Researchers measured TiOF2 (Pm-3m, ReO3 type) and found that its unit cell is a = 3.81 Å.

When Ce (Im-3m, δ, bcc, 1041 K) is measured, the unit cell is a = 4.11 Å.

Researchers measured Nb2InC (211 MAX phase) and found that its unit cell is a = 3.17 Å, c = 14.37 Å.

When CdSe (F-43m, zinc blende) is measured, the unit cell is a = 6.077 Å.

Researchers measured YNbO4 (M-fergusonite, I2) and found that its unit cell is a = 5.293 Å, b = 10.943 Å, c = 5.065 Å.

Researchers measured Co3O4 (Fd-3m, powder, spinel, calcined catalyst powder, 36.8 nm crystallites) and found that its unit cell is a = 8.063 Å.

Researchers measured Na4Cu2S3 (I41/a, tetragonal) and found that its unit cell is a = 9.468 Å, c = 36.64 Å.

Researchers measured YbVO3 (orthorhombic) and found that its unit cell is a = 5.223 Å, b = 5.564 Å, c = 7.537 Å.